Values from experiment

Cu0.528Zn0.472 (polycrystal, β, disordered, for Ag, 743 to 973 K) | measured | diffusion prefactor D0 0.014 cm²/s
NaBr (for Br, 553 to 843 K) | measured | diffusion prefactor D0 0.018 cm²/s
Au0.2Ni0.8 (for Au, 1123 to 1273 K) | measured | diffusion prefactor D0 1.1 cm²/s
Ni (1 at% W, for W) | measured | diffusion prefactor D0 11 cm²/s
Si (intrinsic Si, singly negative vacancy component, for P) | measured | diffusion prefactor D0 4.4 cm²/s
Si (intrinsic, singly negative vacancy term, for As) | measured | diffusion prefactor D0 12 cm²/s
Sn (tetragonal, for Sn, in the basal plane, 423 to 496 K) | measured | diffusion prefactor D0 11 cm²/s
Zn (for Cd, in the basal plane, 498 to 689 K) | measured | diffusion prefactor D0 0.12 cm²/s
ZrC0.95 (Fm-3m, rock-salt, for Zr) | measured | diffusion prefactor D0 1030 cm²/s
InAs (F-43m, zincblende, for Cd) | measured | diffusion prefactor D0 0.00074 cm²/s
Al0.506Ni0.494 (polycrystal, for Co, 1323 to 1623 K) | measured | diffusion prefactor D0 0.0044 cm²/s
Ge (intrinsic, for Ge, 1023 to 1143 K) | measured | diffusion prefactor D0 11 cm²/s
NiO (bulk (lattice) diffusion, for Cr) | measured | diffusion prefactor D0 0.0086 cm²/s
Cd0.25Mg0.75 (ordered, for Cd, 393 to 428 K) | measured | diffusion prefactor D0 4e-05 cm²/s
Si (for H, 1363 to 1473 K) | measured | diffusion prefactor D0 0.0094 cm²/s
Fe0.9896Mn0.0104 (polycrystal, for Fe, 1263 to 1573 K) | measured | diffusion prefactor D0 0.09 cm²/s
Si (intrinsic doping conditions, for In) | measured | diffusion prefactor D0 1.2 cm²/s
Ag (for H, 611 to 873 K) | measured | diffusion prefactor D0 0.0028 cm²/s
V (polycrystal, for Fe, 1233 to 1623 K) | measured | diffusion prefactor D0 0.37 cm²/s
Nb (Im-3m, bcc, for N) | measured | diffusion prefactor D0 0.0086 cm²/s
Si0.9Ge0.1 (unstrained, for Ge) | measured | diffusion prefactor D0 870 cm²/s
Co0.543Ga0.457 (polycrystal, for Ga, 1250 to 1340 K) | measured | diffusion prefactor D0 1500 cm²/s
SiO2 (quartz, for O, 1283 to 1493 K) | measured | diffusion prefactor D0 3.7e-09 cm²/s
CaO (intrinsic, in argon, for Ca, 1738 to 2033 K) | measured | diffusion prefactor D0 0.00011 cm²/s
Co0.89Ni0.11 (polycrystal, ferromagnetic region, for Ni, 1137 to 1321 K) | measured | diffusion prefactor D0 0.46 cm²/s
Pr (P63/mmc, polycrystal, dhcp, for Ag, 883 to 1043 K) | measured | diffusion prefactor D0 0.14 cm²/s
CuI (γ, for I, 623 to 643 K) | measured | diffusion prefactor D0 50000 cm²/s
W (for Th, 2055 to 2500 K) | measured | diffusion prefactor D0 1.1 cm²/s
Fe0.9948Ni0.0052 (polycrystal, γ, for Ni) | measured | diffusion prefactor D0 1.1 cm²/s
Ag0.64Cd0.36 (polycrystal, for Ag, 803 to 1043 K) | measured | diffusion prefactor D0 0.09 cm²/s
Si (for Al, along [111], 1353 to 1648 K) | measured | diffusion prefactor D0 8 cm²/s
Zr (polycrystal, β, for W, 1173 to 1523 K) | measured | diffusion prefactor D0 0.41 cm²/s